Laboratory data

According to lab measurements, Mg12Si4O19(OH)2 (phase B) has a pressure derivative of the bulk modulus of 7.

According to lab measurements, SrO (Fm-3m, rock salt, isothermal, 298 K) has a pressure derivative of the bulk modulus of 6.

According to lab measurements, NH4I (B1, low-pressure phase) has a pressure derivative of the bulk modulus of 6.5.

According to lab measurements, LaF3 has a pressure derivative of the bulk modulus of 4.5.

According to lab measurements, MgO (adiabatic, Birch-Murnaghan fit) has a pressure derivative of the bulk modulus of 4.2.

In the laboratory, BP (F-43m, zincblende) shows a pressure derivative of the bulk modulus of 4.3.

In the laboratory, Xe (fcc) shows a pressure derivative of the bulk modulus of 5.5.

In the laboratory, Mg2SiO4 (Pnma, forsterite (olivine), adiabatic modulus, isothermal derivative) shows a pressure derivative of the bulk modulus of 4.2.

According to lab measurements, BN (F-43m, zincblende) has a pressure derivative of the bulk modulus of 4.

In the laboratory, CdTe (4-coordinated) shows a pressure derivative of the bulk modulus of 6.4.

In the laboratory, KCl (Fm-3m, rock salt, isothermal modulus, 298 K) shows a pressure derivative of the bulk modulus of 5.4.

According to lab measurements, TiO2 (PbO2 type) has a pressure derivative of the bulk modulus of 4.1.